composition	melting point (measured) [K]
Hg (hR3-Hg)	234
Th	2010
Cr23C6 (incongruent (peritectic))	1790
V	2190
Pt0.899Ir0.101	2090
Cu (ETP copper)	1360
GaCl3	351
Co2FeSi (Fm-3m, L21)	1520
TeSeO4 (closed conditions)	748
Ce (bcc)	1070
Ba(PO3)2	1150
Sb (rhombohedral, A7)	904
PbI2	675
Fe75Si25 (Fm-3m, DO3)	1500
BeO (hexagonal)	2800
Y3Al5O12 (Ia-3d, garnet)	2200
Y2O3 (Ia-3, bixbyite)	2680
CaAl12O19 (hibonite, incongruent)	2110
H2 (solid, parahydrogen, at triple point)	14
CdBr2 (R-3m, CdCl2 type)	840
Ca	1120
H3PO2	300
Gd (bcc)	1580
H2 (solid, triple point, normal H2)	14